Values from experiment

## Co3(AsO4)2(H2O)8 (erythrite, mineral, specific gravity, rounded)
Measured results
density: 3 g/cm³

## Nd2O3 (approximate)
Measured results
density: 7.24 g/cm³

## Na9Sm(Si2Se6)2 (monoclinic, from X-ray cell)
Measured results
density: 3.677 g/cm³

## Be3Al2Si6O18 (beryl, aquamarine variety)
Measured results
density: 2.71 g/cm³

## Hg(CN)2 (printed as specific gravity, 295 K)
Measured results
density: 4.003 g/cm³

## Be (commercial-purity grade S-200F)
Measured results
density: 1.85 g/cm³

## Ca2MnO3.9F0.1 (I4/mmm, powder, K2NiF4 type, from measured lattice constants, 298 K)
Measured results
density: 4.047 g/cm³

## Pu (δ′ (body-centered tetragonal), 738 K)
Measured results
density: 16 g/cm³

## Ag0.855Cd0.145
Measured results
density: 10.2 g/cm³

## CuGaSnSe4 (tetragonal, experimental)
Measured results
density: 5.49 g/cm³

## Ca2Zn(AsO4)2(H2O)2 (P21/c, zincroselite)
Measured results
density: 3.75 g/cm³

## Ta2Sn2O7 (Fd-3m, sukulaite, synthetic)
Measured results
density: 8.33 g/cm³

## Eu (given as specific gravity, 293 K)
Measured results
density: 5.244 g/cm³

## ThB2O5 (C2/m, monoclinic)
Measured results
density: 5.53 g/cm³

## (NH4)2PtI6 (cubic)
Measured results
density: 4.61 g/cm³

## Zn3As2 (I41cd, α)
Measured results
density: 5.578 g/cm³

## U2N3 (Ia-3, bixbyite)
Measured results
density: 11.3 g/cm³

## CdS (hexagonal, 298 K)
Measured results
density: 4.824 g/cm³

## RhSbTe (pyrite type, 298 K)
Measured results
density: 8.96 g/cm³

## SiC (listed as bulk density)
Measured results
density: 3.17 g/cm³

## SiO2 (low tridymite)
Measured results
density: 2.27 g/cm³

## Sr2SnS4 (orthorhombic, calculated from X-ray cell)
Measured results
density: 3.76 g/cm³

## ZnIn2Se4 (I-4, direct experimental density, not x-ray)
Measured results
density: 5.36 g/cm³

## NaCa2Al5Si5O20(H2O)6 (Pnn2, thomsonite)
Measured results
density: 2.3 g/cm³